- GaP (ground-state exciton effective Rydberg): exciton binding energy (experimental) 20 meV
- Ge (indirect exciton, 4 K): exciton binding energy (experimental) 4.2 meV
- ZnO (P63mc, wurtzite): exciton binding energy (experimental) 59 meV
- AgCl: exciton binding energy (experimental) 30 meV
- CuGaSe2 (from n=1 and n=2 free exciton lines, 4.2 K): exciton binding energy (experimental) 9.5 meV
- ZnO (P63mc, wurtzite, exciton Rydberg): exciton binding energy (experimental) 63 meV
- C (Fd-3m, diamond, indirect free exciton): exciton binding energy (experimental) 80 meV
- Cu2O (approximate): exciton binding energy (experimental) 140 meV
- GaAs (F-43m, zincblende): exciton binding energy (experimental) 4.2 meV
- GaN (bulk, typical value): exciton binding energy (experimental) 26 meV
- Mg0.36Zn0.64O (film, C exciton, independent of Mg content, 298 K): exciton binding energy (experimental) 50 meV